Experimental results

AgGaS2 (tetragonal) | measured | melting point 1269 K
Cu2GeS3 (melting or peritectic decomposition) | measured | melting point 1220 K
SrTiO3 (cubic) | measured | melting point 2350 K
TeF6 (bcc) | measured | melting point 235 K
CaAl2O4 | measured | melting point 1878 K
S (monoclinic (β)) | measured | melting point 388.36 K
CdCs2(PO3)4 (congruent) | measured | melting point 985 K
HBr (Fm-3m, cubic Fm3m) | measured | melting point 186 K
Kr (Fm-3m, fcc) | measured | melting point 116 K
Sr3Sc(BO3)3 (powder) | measured | melting point 1523 K
W | measured | melting point 3675 K
H2O (ice, tritiated, T2O) | measured | melting point 277.64 K